Measured properties

composition	superconducting temperature (measured) [K]
UBe13 (onset, zero field)	0.937
Ti0.77V0.23 (β)	4.8
CHf0.6Nb0.4	4.5
YBa2Cu3O7 (powder)	91.5